Laboratory data

composition & method & activation energy of diffusion [eV] \\
\hline
SiO2 (amorphous, for B) & experiment & 2.38 \\
Ne (solid, for Ne) & experiment & 0.041 \\
CaO (polycrystal, for Ca, 1123 to 1873 K) & experiment & 3.51 \\
GaAs (for O) & experiment & 1.1 \\
ZnS (for S, 1013 to 1373 K) & experiment & 2.2 \\
Ag (for Ag) & experiment & 1.9542 \\
GaAs (intrinsic (undoped), self-diffusion, for Ga, 1073 to 1433 K) & experiment & 3.71 \\
Ni3Al (γ', tracer diffusion, for Ni) & experiment & 3.1321 \\